HfSi (orthorhombic) by measurement -> melting point 2200 °C
La2O3 (P-3m1, A-rare earth structure) by measurement -> melting point 2300 °C
K (Im-3m, bcc) by measurement -> melting point 63.5 °C
PuB2 (hexagonal) by measurement -> melting point 1825 °C
Cu2ZnSiS4 (incongruent) by measurement -> melting point 1123 °C
NbC (face centered cubic) by measurement -> melting point 3500 °C
K2TiCl4 by measurement -> melting point 705 °C
In4CdI6 by measurement -> melting point 320 °C
Pt0.826Rh0.174 (nominal 10 wt% Rh) by measurement -> melting point 1850 °C
Li by measurement -> melting point 180.1 °C
Ru2B3 by measurement -> melting point 1600 °C
Ni12P5 (incongruent (peritectic), approximate) by measurement -> melting point 1150 °C
MnF2 by measurement -> melting point 897 °C
AsF5 by measurement -> melting point -80.7 °C
ZrC0.83 (cubic, congruent, maximum of the system) by measurement -> melting point 3420 °C
LaBr3 by measurement -> melting point 772 °C
Tl3SnCl5 by measurement -> melting point 318 °C
KU2(PO4)3 (NZP type (β), rhombohedral) by measurement -> melting point 1450 °C
F5TeOSO2OH by measurement -> melting point -9.2 °C
Ca(BO2)2 (Pbcn) by measurement -> melting point 1160 °C
CdTl12Te7 (congruent) by measurement -> melting point 431 °C
Al2O3 (ruby, Cr-doped) by measurement -> melting point 2050 °C
W2C (β', ε-Fe3N type) by measurement -> melting point 2785 °C
SrAl0.5Ta0.5O3 (congruent) by measurement -> melting point 1900 °C